Reported measurements

CaCl2 by measurement -> cohesive energy 296 kcal/mol
Pa (enthalpy of atomization at 300 K, 300 K) by measurement -> cohesive energy 132 kcal/mol
GaP (F-43m, zincblende) by measurement -> cohesive energy 174 kcal/mol
GaSb (four-coordinate structure) by measurement -> cohesive energy 139 kcal/mol
Zn (heat of atomization) by measurement -> cohesive energy 31 kcal/mol
K (atomization energy of the metal) by measurement -> cohesive energy 21 kcal/mol
Pd (heat of sublimation at 25 C, 298 K) by measurement -> cohesive energy 84 kcal/mol
AgI by measurement -> cohesive energy 108 kcal/mol
ZnTe by measurement -> cohesive energy 107 kcal/mol
Mn (standard enthalpy of formation of gaseous atoms) by measurement -> cohesive energy 67 kcal/mol
S (rhombic, enthalpy of atomization at 298 K, 298.15 K) by measurement -> cohesive energy 66 kcal/mol
Ti (298 K) by measurement -> cohesive energy 113 kcal/mol
Ba (enthalpy of formation of gaseous atoms, 298 K) by measurement -> cohesive energy 42 kcal/mol
Pr (heat of atomization at 298 K, 298 K) by measurement -> cohesive energy 80 kcal/mol
Tm (heat of sublimation) by measurement -> cohesive energy 56 kcal/mol
Tl (P63/mmc, hcp, heat of sublimation) by measurement -> cohesive energy 43 kcal/mol
C (heat of atomization at 298 K, 298 K) by measurement -> cohesive energy 171 kcal/mol
MgO2 (atomization enthalpy at 298.15 K, 298.15 K) by measurement -> cohesive energy 304 kcal/mol
LiCl (Fm-3m, rock-salt) by measurement -> cohesive energy 165 kcal/mol
Pb (atomisation enthalpy at 300 K, 300 K) by measurement -> cohesive energy 47 kcal/mol
W (standard enthalpy of sublimation at 298 K, 298.15 K) by measurement -> cohesive energy 203 kcal/mol
Ce (heat of sublimation at 298 K, 298 K) by measurement -> cohesive energy 101 kcal/mol
Cu (at 0 K) by measurement -> cohesive energy 81 kcal/mol
Sc (heat of sublimation to monatomic gas at 298 K, 298 K) by measurement -> cohesive energy 90 kcal/mol
CsI (eight-coordinate structure) by measurement -> cohesive energy 127 kcal/mol
Sm by measurement -> cohesive energy 49 kcal/mol
W (atomization enthalpy at 298 K, 298 K) by measurement -> cohesive energy 200 kcal/mol
BaO (six-coordinate structure) by measurement -> cohesive energy 235 kcal/mol
K (heat of atomization at 25 C, 298 K) by measurement -> cohesive energy 22 kcal/mol
Zn (enthalpy of atomisation at 298 K, 298 K) by measurement -> cohesive energy 31 kcal/mol
Zn (sublimation heat at 0 K, 0 K) by measurement -> cohesive energy 31 kcal/mol
Rh (heat of atomization at 25 C, 298 K) by measurement -> cohesive energy 133 kcal/mol